composition, source, linear thermal expansion coefficient [10⁻⁶/K]
"Mg (P63/mmc, hcp, along a, 293 K)", experimental, 25.4